Measured properties

compound	Néel temperature (lab-measured) [K]
Ho (hexagonal sites)	132
PrFeO3 (orthoferrite)	707
Co0.46Cu0.54O	285
PrBa2Cu2.7Zn0.3O7 (powder, Pr sublattice ordering)	17
NdB6	8.4
CrSb (hexagonal)	705
DyBa2Cu3O6 (powder, Dy ordering, approximate)	0.9
FeCl2 (hexagonal layer magnetic ion lattice)	24
FePS3 (approximate)	120
Nd (special sites)	19
V0.1Cr0.9B2	48
ErS	11
Er (c-axis modulated structure to paramagnetic)	85
YMnO3	75
Fe (γ (fcc), approximate)	50
Ca3Ru2O7 (zero field)	56